Experimental results

[measured] ZrO2 (monoclinic): unit cell = a = 5.15 Å, b = 5.212 Å, c = 5.315 Å
[measured] Ag3Sn: unit cell = a = 2.99 Å, c = 4.81 Å
[measured] SrAl1.2TmSi2.8O1.2N5.8 (hexagonal): unit cell = a = 6.059 Å
[measured] ThC2 (γ, cubic, high-temperature form): unit cell = a = 5.808 Å
[measured] AgFe3(SO4)2(OH)6 (R-3m, alunite type): unit cell = c = 16.43 Å
[measured] EuGe (CrB type): unit cell = c = 4.12 Å
[measured] Pd (Fm-3m, fcc, 298 K): unit cell = a = 3.89 Å
[measured] AgSnInS4 (Fd-3m, spinel): unit cell = a = 10.74 Å
[measured] AgInS2 (orthorhombic, wurtzite-like, Li doped (6%), 298 K): unit cell = a = 6.954 Å, b = 8.264 Å, c = 6.683 Å
[measured] Al(BH4)3 (Pna21, 195 K): unit cell = a = 18.021 Å, b = 6.138 Å, c = 6.199 Å
[measured] Fe0.96Ge0.04 (α solid solution, heat treated at 1000 C): unit cell = a = 2.87 Å
[measured] LaMg0.5Ti0.5O3 (perovskite, pseudocubic subcell, cube root of volume per formula unit): unit cell = a = 3.932 Å